{"formula": "Fe3(SO4)4(H2O)22 (at 589 nm, bilinite, mean index, approximate, fibrous aggregate)", "source": "measured", "refractive index": 1.5}
{"formula": "La3BO6 (at 589 nm, middle principal value)", "source": "measured", "refractive index": 1.948}
{"formula": "KAl7(NO3)4Cl2(OH)16(H2O)8 (at 589 nm, sveite, greatest principal value)", "source": "measured", "refractive index": 1.535}
{"formula": "BaTiSi3O9 (at 589 nm, benitoite, single value)", "source": "measured", "refractive index": 1.76}
{"formula": "LiAlSi2O6 (at 589 nm, spodumene, greatest principal value)", "source": "measured", "refractive index": 1.675}
{"formula": "GdOF (at 589 nm)", "source": "measured", "refractive index": 1.8}
{"formula": "Sb2O3 (film, at 550 nm, sputtered film)", "source": "measured", "refractive index": 2}
{"formula": "MgCO3(H2O)3 (at 589 nm, middle principal value)", "source": "measured", "refractive index": 1.503}
{"formula": "AlO(OH) (at 589 nm, V, least principal value)", "source": "measured", "refractive index": 1.645}
{"formula": "KH2AsO4 (I-42d, at 535 nm, tetragonal, in the basal plane)", "source": "measured", "refractive index": 1.5762}
{"formula": "SiO2 (at 589 nm, cation coordination 6, mean if anisotropic)", "source": "measured", "refractive index": 1.812}
{"formula": "CdBr2 (at 589 nm, middle principal value)", "source": "measured", "refractive index": 2.027}
{"formula": "(NH4)2Ni(SO4)2(H2O)6 (yellow light, middle principal value)", "source": "measured", "refractive index": 1.498}
{"formula": "BaTiO3 (at 550 nm, along c)", "source": "measured", "refractive index": 2.4}
{"formula": "Be3Al2Si6O18 (at 589 nm, beryl, greatest principal value)", "source": "measured", "refractive index": 1.58}
{"formula": "H2O (at 589 nm, hexagonal ice)", "source": "measured", "refractive index": 1.309}
{"formula": "Fe2O3 (at 589 nm, hematite, least principal value)", "source": "measured", "refractive index": 2.91}
{"formula": "CsAl(SO4)2(H2O)12 (at 589 nm, alum)", "source": "measured", "refractive index": 1.4586}
{"formula": "Al6Si2O13 (at 589 nm, mullite, greatest principal value)", "source": "measured", "refractive index": 1.654}
{"formula": "HfO2 (film, at 550 nm)", "source": "measured", "refractive index": 2.02}
{"formula": "BaSi2O5 (at 589 nm, β-sanbornite, middle principal value)", "source": "measured", "refractive index": 1.616}
{"formula": "Al4Ta3O13(OH) (at 589 nm, simpsonite, along c)", "source": "measured", "refractive index": 1.976}
{"formula": "CaAl12O19 (at 589 nm, hexagonal, along c)", "source": "measured", "refractive index": 1.754}
{"formula": "Na2Mn(SO4)2(H2O)2 (P21/c, at 589 nm, middle principal value)", "source": "measured", "refractive index": 1.545}